Measured properties

[experimental] Fe3S4 (Fd-3m, greigite): density = 4 g/cm³
[experimental] Cu2FeSn3S8 (rhodostannite): density = 4.79 g/cm³
[experimental] Ca6(SiO4)(Si3O10) (Ima2, kilchoanite, X-ray density): density = 3.003 g/cm³
[experimental] Ho (P63/mmc, hcp, 298 K): density = 8.76 g/cm³
[experimental] Au (initial density of shock-wave samples): density = 19.24 g/cm³
[experimental] Si3N4 (amorphous, film, CVD, 350 nm thick): density = 3.1 g/cm³
[experimental] LaH2.63: density = 5.28 g/cm³
[experimental] K2PtBr6 (cubic, 297 K): density = 4.66 g/cm³
[experimental] CaWO4 (scheelite, mineral, from specific gravity): density = 6.1 g/cm³
[experimental] TiN (Fm-3m, rock-salt (B1), theoretical density from lattice constant): density = 5.43 g/cm³
[experimental] AgTmSe2 (orthorhombic, AgErSe2 type): density = 7.35 g/cm³
[experimental] SnCl2 (orthorhombic, 298 K): density = 3.95 g/cm³